Experimental results

When Dy (298 K) is measured, the shear modulus is 26 GPa.